Eg(KBiFe₂O₅) = 1.6 eV. The band gap of iron(III) oxide is 2.2 eV. For FePS, Eg = 0.25 eV. The band gap of Fe₅Si₃ is 0 eV, as it is metallic.